When Au (film, ballistic, hot electrons about 0.85 eV above Fermi level, not Fermi-level electrons, 105 K) is measured, the electron mean free path is 39 nm.
Researchers measured CoSi2 (film, from conductivity; ballistic electrons agree within 10%, 77 K) and found that its electron mean free path is 35 nm.